Measured properties

| compound | unit cell, experimental |
|---|---|
| Al2(PO4)(VO4)(H2O)6 (metaschoderite) | b = 14.9 Å |
| Y5Ge3 (P63/mcm, hexagonal) | a = 8.47 Å, c = 6.35 Å |
| RbIO4 | a = 5.886 Å, c = 12.964 Å |
| Bi2Sr2CaCu2O8 (80 K phase (2212), approximate, grown from Bi:Sr:Ca:Cu = 1.75:2:1:2 starting mixture) | c = 31 Å |
| PbAu2 (Fd-3m, MgCu2 type) | a = 7.897 Å |
| Ce2(SO4)3(H2O)4 (monoclinic) | a = 13.39 Å, b = 7.247 Å, c = 18.328 Å |
| LiLuS2 (R-3m, α-NaFeO2 type) | a = 3.813 Å, c = 18.41 Å |
| NH4Zn0.88Co0.12(BP2O8) (triclinic) | a = 7.432 Å, b = 7.6 Å, c = 7.84 Å |
| Ge2Sb2Te5 (P-3m1, hexagonal) | a = 4.225 Å, c = 17.239 Å |
| SmRhSn (P-62m, Fe2P type) | a = 7.46 Å, c = 3.98 Å |
| Cr18Mo42Ni40 (P) | a = 9.07 Å, b = 16.98 Å, c = 4.752 Å |
| As (hexagonal cell) | a = 3.76 Å, c = 10.548 Å |
| ScB2C2 (oP20) | a = 5.175 Å, b = 10.075 Å, c = 3.44 Å |
| LiZnNbO4 (tetragonally distorted spinel) | a = 6.082 Å |
| Ba(Mn0.5U0.5)O3 (perovskite, (NH4)3FeF6 type) | a = 8.52 Å |
| Hg2Br2 (I4/mmm) | a = 4.65 Å, c = 11.1 Å |
| Se (β, hexagonal) | a = 4.364 Å, c = 4.965 Å |
| Eu2(BN2)Br (trigonal) | a = 4.073 Å, c = 26.589 Å |
| CrB (orthorhombic) | b = 7.81 Å |
| Nb0.8Re0.2 (solid solution) | a = 3.25 Å |
| Sr3Ga3N5 (triclinic) | a = 5.936 Å, b = 7.238 Å, c = 8.685 Å |
| Ti (P6/mmm, polycrystal, omega, metastable phase retained after 11 GPa shock, high purity) | a = 4.614 Å, c = 2.832 Å |
| NaAl2(AlSi3O10)(OH)2 (paragonite, 2M1 mica, 298 K) | a = 5.13 Å, b = 8.89 Å, c = 19.32 Å |
| K2MgC60 (fcc, nominal composition, KCl by-product present) | a = 14.29 Å |